Experimental results

| composition | Knoop hardness [kgf/mm²], experimental |
|---|---|
| Y3Al5O12 (garnet) | 1370 |
| RbCl (Fm-3m, (100) face, NaCl type, along [100]) | 9.3 |
| Al2SiO4F2 (topaz, 100 g load) | 1340 |
| CaF2 (fluorite) | 158 |
| Al2O3 | 2500 |
| SiC (nominal value) | 2480 |
| Ge | 600 |
| ZnSe (Irtran-4) | 150 |
| Al23O27N5 (ALON) | 1800 |
| ZrSiO4 (zircon, approximate) | 1340 |
| NaNO3 (perpendicular to cleavage face, 200 g load) | 19.2 |
| Nb0.6Ti0.4 (annealed 1500 C, aged at 400 C) | 330 |
| ZrO2 (0.1 kgf load) | 1250 |
| UO2 (approximate, stoichiometric O/U = 2.0, 298 K) | 650 |
| Mo2C (β, hexagonal) | 1700 |
| SiC (100 g load, gray silicon carbide, random crystal orientation, 298 K) | 2460 |
| Y2O3 (ceramic, cubic, 25 g load, within grains, density 4.83 g/cm3) | 495 |
| AlAs (F-43m, zincblende) | 510 |
| SiC (ceramic, α (mainly 6H), 2 kg load; pressureless sintered with B, residual graphite, density 3.163 g/cm3) | 2102 |
| As2S3 (amorphous, glass) | 109 |
| Be (film, deposited at 625-685 C, 298 K) | 168 |
| B (polycrystal, 500 g load, 99.9% pure, mixed structures, 298 K) | 2160 |
| HfC (293 K) | 2500 |
| Si (100 g load, orientation-dependent) | 950 |